Laboratory data

Experiments find that MgB2 (film, thin film for nanowire detectors) has a superconducting temperature of 32 K.
Experiments find that MgB2 (polycrystal, onset, sintered at 1100 C or two-step) has a superconducting temperature of 39 K.
Experiment gives Bi2Sr2CuO6 (polycrystal, multi-crystal sample) a superconducting temperature of 11 K.
Experiment gives YBa2Cu3O7 (polycrystal) a superconducting temperature of 92.52 K.